Q: What volume thermal expansion coefficient has been measured for NaAlSi2O6 (jadeite, 673 K)?
A: 29 10⁻⁶/K.

Q: What volume thermal expansion coefficient has been measured for KCl (mean over range printed as 0-79 C)?
A: 101 10⁻⁶/K.

Q: What volume thermal expansion coefficient has been measured for Th (280 K)?
A: 32.7 10⁻⁶/K.

Task: give the experimental result for Fe (600 K).
Answer: volume thermal expansion coefficient 45 10⁻⁶/K